LiAlSi2O6 (spodumene, specific gravity of mineral) by measurement -> density 3.15 g/cm³
BaO2 by measurement -> density 5.43 g/cm³
Sn (white tin, 293 K) by measurement -> density 7.28 g/cm³
(PNCl2)3 (orthorhombic) by measurement -> density 1.98 g/cm³